Reported measurements

According to lab measurements, NaCl has a melting point of 807 °C.